Laboratory data

composition & method & Néel temperature [K] \\
\hline
ErCoSi2 (Cmcm, CeNiSi2 type) & experiment & 4.5 \\
Dy (P63/mmc, hcp, helical antiferromagnet, ferromagnetic at lower temperature) & experiment & 179 \\
MnNi (+/-40 K) & experiment & 1073 \\
NiS2 & experiment & 40 \\